Experimental results

According to lab measurements, UBe12.43Si0.57 (Si-saturated solid solution, 4.1 at% Si, 900 C section) has a unit cell of a = 10.312 Å. According to lab measurements, K0.5Nd0.5TiO3 (perovskite, pseudocubic cell) has a unit cell of a = 3.874 Å. According to lab measurements, SnS (orthorhombic Cmcm) has a unit cell of a = 4.136 Å, b = 11.488 Å, c = 4.172 Å. According to lab measurements, La1.8Sr0.2CuO4 (I4/mmm, K2NiF4 type, tetragonal) has a unit cell of a = 3.78 Å, c = 13.23 Å. According to lab measurements, LiInSe2 (orthorhombic wurtzite-type, yellow, as-grown crystal) has a unit cell of a = 7.192 Å, b = 8.412 Å, c = 6.793 Å. In the laboratory, Mn2Sb (P4/nmm, Cu2Sb type) shows a unit cell of a = 4.086 Å, c = 6.57 Å. In the laboratory, RbAlSiO4 (ABW zeolite) shows a unit cell of a = 8.741 Å, b = 9.226 Å, c = 5.337 Å. According to lab measurements, La2O3 (hexagonal) has a unit cell of a = 3.945 Å, c = 6.151 Å.